## Na2U2O7(H2O)1.5 (298 K)
Experimental results
formation enthalpy: -880 kcal/mol

## Tc2O7 (298 K)
Experimental results
formation enthalpy: -266 kcal/mol

## PtCl4(H2O)5 (298 K)
Experimental results
formation enthalpy: -425.8 kcal/mol

## ZrSi (Pnma, B27, 298 K)
Experimental results
formation enthalpy: -35.3 kcal/mol

## ZrB2
Experimental results
formation enthalpy: -76 kcal/mol

## K2CO3
Experimental results
formation enthalpy: -278.8 kcal/mol

## TiO2 (P42/mnm, rutile, 298 K)
Experimental results
formation enthalpy: -218 kcal/mol

## TaFe2 (298 K)
Experimental results
formation enthalpy: -13.8 kcal/mol

## KOH (298 K)
Experimental results
formation enthalpy: -103.5 kcal/mol

## K2Si2O5 (γ, 298 K)
Experimental results
formation enthalpy: -593.5 kcal/mol

## Mo2S3 (298 K)
Experimental results
formation enthalpy: -98 kcal/mol

## TiCl2 (298 K)
Experimental results
formation enthalpy: -123.5 kcal/mol

## ZrC (298.15 K)
Experimental results
formation enthalpy: -46.3 kcal/mol

## PdF2 (298 K)
Experimental results
formation enthalpy: -112 kcal/mol

## CdBr2(NH3)2 (298 K)
Experimental results
formation enthalpy: -131.5 kcal/mol

## MnI2(H2O)4 (298 K)
Experimental results
formation enthalpy: -343.9 kcal/mol

## SrO2 (tetragonal, 298 K)
Experimental results
formation enthalpy: -153.2 kcal/mol

## PuBe13 (298 K)
Experimental results
formation enthalpy: -35.7 kcal/mol

## BaCO3 (298 K)
Experimental results
formation enthalpy: -285 kcal/mol

## WO3 (yellow, 298 K)
Experimental results
formation enthalpy: -200.8 kcal/mol

## GeO (brown form, 298.15 K)
Experimental results
formation enthalpy: -62.6 kcal/mol

## Cd(OH)2 (298 K)
Experimental results
formation enthalpy: -134.06 kcal/mol

## Na3HP2O7(H2O)6 (298 K)
Experimental results
formation enthalpy: -1135.7 kcal/mol

## MnCO3 (rhodochrosite, 298 K)
Experimental results
formation enthalpy: -212.4 kcal/mol

## NbN (hexagonal)
Experimental results
formation enthalpy: -56.8 kcal/mol

## CaB4O7 (298 K)
Experimental results
formation enthalpy: -798.8 kcal/mol

## TiB2.022 (298 K)
Experimental results
formation enthalpy: -77.4 kcal/mol

## CaAl2Si2O8 (anorthite, 298 K)
Experimental results
formation enthalpy: -1013.3 kcal/mol

## NaAlSiO4 (nepheline, 298 K)
Experimental results
formation enthalpy: -497 kcal/mol

## LiBr(NH3)3
Experimental results
formation enthalpy: -153.3 kcal/mol

## VCl3 (298 K)
Experimental results
formation enthalpy: -138 kcal/mol

## Ca2Al4Si8O24(H2O)7 (leonhardite, 298 K)
Experimental results
formation enthalpy: -3397.5 kcal/mol